Measurements on EuBa2ZrO5.5 (Fm-3m) yield a unit cell of a = 8.42 Å. By experiment, one obtains for Sn (alpha, 286 K) a unit cell of a = 6.47 Å. Measurements on Pb5Sb4S11 (β, orthorhombic, axis setting with c near 402 pm, a > b) yield a unit cell of a = 23.49 Å, b = 21.245 Å, c = 4.02 Å. Measurements on Pu (orthorhombic) yield a unit cell of a = 3.16 Å. By experiment, one obtains for LaNi5 (powder, minority phase in La-Mg-Ni alloy) a unit cell of a = 5.035 Å. Measurements on U0.986Cr0.014 (β-U, tetragonal, 993 K) yield a unit cell of a = 10.763 Å, c = 5.652 Å. Measurements on Al2SiO5 (sillimanite) yield a unit cell of c = 5.8 Å. By experiment, one obtains for Si (crystalline) a unit cell of a = 5.431 Å.